Measurements on GaAs (F-43m, zincblende, theoretical (fully dense)) yield a density of 5.32 g/cm³. By experiment, one obtains for Fe (Fm-3m, γ, fcc, high-temperature phase) a density of 7.65 g/cm³. Measurements on SrBe0.75Ge1.25 (P6/mmm, AlB2 type) yield a density of 4.58 g/cm³. Measurements on Sb (grey) yield a density of 6.6 g/cm³. By experiment, one obtains for LiAlSi4O10 (petalite, given as specific gravity) a density of 2.4 g/cm³. Measurements on As (grey α, 298 K) yield a density of 5.778 g/cm³. By experiment, one obtains for CaHPO4(H2O)2 (Cc, brushite) a density of 2.317 g/cm³. By experiment, one obtains for NH2OH (orthorhombic, 291 K) a density of 1.35 g/cm³. By experiment, one obtains for Sn (tetragonal, printed as specific gravity) a density of 7.31 g/cm³. Measurements on LiI yield a density of 4.076 g/cm³. By experiment, one obtains for Lu3Al5O12 (ceramic, garnet, Pr-doped scintillator) a density of 6.7 g/cm³. By experiment, one obtains for PbSO4 a density of 6.3 g/cm³. By experiment, one obtains for Al (conductor-grade aluminium wire) a density of 2.7 g/cm³. By experiment, one obtains for Cr2GeC (P63/mmc, theoretical density from lattice parameters) a density of 6.88 g/cm³. By experiment, one obtains for Pb2TeO5 (ottoite, calculated from X-ray cell) a density of 8.806 g/cm³. By experiment, one obtains for FeO(OH) (Cmcm, γ (lepidocrocite), 298 K) a density of 3.973 g/cm³. By experiment, one obtains for V (specific gravity of solid metal) a density of 6.1 g/cm³. Measurements on KSbS2 (C2/c, monoclinic) yield a density of 3.26 g/cm³. By experiment, one obtains for Mg3N2 (cubic, theoretical density) a density of 2.71 g/cm³. By experiment, one obtains for BaIrO3 (C2/c, 6H, crystallographic density) a density of 9.17 g/cm³. Measurements on CaF2 (cubic, 200 K) yield a density of 3.1962 g/cm³. Measurements on UB4 (P4/mbm, D1e, directly measured) yield a density of 9.32 g/cm³. By experiment, one obtains for Pb3Ge(SO4)2(OH)6(H2O)3 (P-62c, fleischerite, measured specific gravity) a density of 4.55 g/cm³. By experiment, one obtains for Zr (hcp, theoretical density from unit cell, 298 K) a density of 6.505 g/cm³. Measurements on Al6Si2O13 (3:2 mullite) yield a density of 3.16 g/cm³. By experiment, one obtains for MnSO4(H2O)1 (specific gravity, 288 K) a density of 2.845 g/cm³. By experiment, one obtains for Cu2ZnGeS4 (orthorhombic) a density of 4.37 g/cm³. By experiment, one obtains for Fe3S4 (Fd-3m, 300 K) a density of 4.079 g/cm³. By experiment, one obtains for Cs (Im-3m, bcc) a density of 1.977 g/cm³. Measurements on AgNO3 (specific gravity 60/60 F, 289 K) yield a density of 4.352 g/cm³. Measurements on KAlSi3O8 (orthoclase) yield a density of 2.54 g/cm³. By experiment, one obtains for UO2 (100% theoretical density) a density of 10.97 g/cm³.